Values from experiment

| formula | melting point [°C], measured |
|---|---|
| Zn(NO3)2(H2O)6 (melts in its water of crystallisation) | 36 |
| CsAlBr4 | 357 |
| UN (Fm-3m, NaCl type, at 2.5 atm N2) | 2850 |
| CoO (cubic) | 1800 |
| ZrO2 (fluorite) | 2720 |
| GaTe (congruent) | 848 |
| Pd4Be3 | 1330 |
| Ca3SiO5 (incongruent, peritectic to CaO and liquid) | 2150 |